Experiments find that YBa2Cu3O7 (film, oxygen-deficient O7-x, x not stated; MOCVD film on SrTiO3 (100)) has a superconducting temperature of 83 K. Experiment gives LaO0.75FeAs (oxygen-deficient) a superconducting temperature of 20 K. Experiments find that MgB2 (polycrystal, from 98% crystalline boron) has a superconducting temperature of 38.8 K. Experiment gives Nb0.4Ru0.6 a superconducting temperature of 2.5 K. Experiment gives TlBa2Ca3Cu4O11 (powder, Tl-1234, nominal formula) a superconducting temperature of 114 K. Experiments find that Eu2Ba4Cu7O15 (Cmmm, 247, maximum Tc; O15-delta) has a superconducting temperature of 45 K. Experiment gives Tl2Ba2CaCu2O8 (film, Tl-2212, end of transition, MOCVD precursor, on (001) LaAlO3) a superconducting temperature of 105 K. Experiments find that Nb0.6Mo0.4 (bcc) has a superconducting temperature of 0.5 K. Experiment gives Tl2Ba2Ca2Cu3O10 (Tl2223, body-centred tetragonal, maximum Tc of the compound) a superconducting temperature of 125 K. Experiments find that Tl2Ba2CuO6 (orthorhombic, oxygen content 6+delta) has a superconducting temperature of 93 K. Experiments find that BaBi3 has a superconducting temperature of 6 K. Experiments find that SmBa2Cu3O7 (Sm-123, oxygen content 7+x) has a superconducting temperature of 94 K. Experiment gives Nb3Ga (Pm-3n, A15, rapidly quenched and annealed) a superconducting temperature of 20.3 K. Experiments find that Zr0.85Nb0.15Ni2Ga (Fm-3m, Heusler, zero-field-cooled, 2.5 mT) has a superconducting temperature of 2.4 K. Experiment gives TmRh4B4 a superconducting temperature of 9.9 K. Experiment gives YBa2Cu3O6.45 (oxygen content inferred from lattice parameters) a superconducting temperature of 45 K.